Laboratory data

- LiCoO2 (R-3m, powder, annealed at 900 C with 0.3 wt% MgCO3, Mg near surface): unit cell (experimental) a = 2.81 Å, c = 14.07 Å